Experimental results

As measured, NH4NO3 (solid, mean over the temperature range, 293 to 301 K) is found to have a heat capacity of 141 J/(mol K). As measured, Cr2O3 (298 K) is found to have a heat capacity of 120.4 J/(mol K).